BaCl2 (298 K) | experimental | density 3.89 g/cm³
Ni64Pd16P20 (amorphous) | experimental | density 8.75 g/cm³
CdNd2S4 (I-43d, Th3P4 type) | experimental | density 5.47 g/cm³
(KSO3)2NH (monoclinic) | experimental | density 2.515 g/cm³
Cu3As (I-43d, domeykite, calculated from cell) | experimental | density 7.95 g/cm³
CsInSn2S6 (trigonal, calculated from X-ray cell) | experimental | density 3.681 g/cm³
MgBO2(OH) (szaibelyite) | experimental | density 2.6 g/cm³
Ba2ZnGe2OS6 (tetragonal, calculated from X-ray cell) | experimental | density 3.85 g/cm³
K2Ca4Al2Be4Si24O60(H2O) (milarite) | experimental | density 2.6 g/cm³
Na6Pd(SO3)4(H2O)2 (I41/a) | experimental | density 2.69 g/cm³
NiSe2 (Pnnm, kullerudite, calculated from cell) | experimental | density 6.72 g/cm³
CuAgSe (eucairite) | experimental | density 7.887 g/cm³
PbS (Fm-3m, galena, printed as specific gravity) | experimental | density 7.6 g/cm³
Y3Al5O12 (garnet) | experimental | density 4.58 g/cm³
SiSSe (orthorhombic, shock-synthesised) | experimental | density 2.67 g/cm³
BAsO4 (tetragonal) | experimental | density 3.64 g/cm³